By experiment, one obtains for Li (β) a density of 533 kg/m³. By experiment, one obtains for Mg (273 to 573 K) a density of 1750 kg/m³. By experiment, one obtains for SiO2 (300 K) a density of 2650 kg/m³. By experiment, one obtains for Au0.698Pt0.302 a density of 19920 kg/m³. By experiment, one obtains for P (white (colourless)) a density of 1820 kg/m³. By experiment, one obtains for Bi (298 K) a density of 9778 kg/m³. By experiment, one obtains for H2O (P63/mmc, ice Ih, 273.15 K) a density of 916.4 kg/m³. Measurements on DyOOH (P21/m, monoclinic) yield a density of 7170 kg/m³. By experiment, one obtains for Fe (bcc) a density of 7873 kg/m³. Measurements on As (stable grey form, rhombohedral) yield a density of 5700 kg/m³. Measurements on ThO2 (theoretical density, 298 K) yield a density of 10000 kg/m³. By experiment, one obtains for Al (unalloyed structural-grade metal, rounded value) a density of 2700 kg/m³. Measurements on Fe (commercially pure) yield a density of 7790 kg/m³. Measurements on ZnCr2O4 (Fd-3m) yield a density of 5290 kg/m³. By experiment, one obtains for Li2SO4(H2O) (monoclinic) a density of 2052 kg/m³.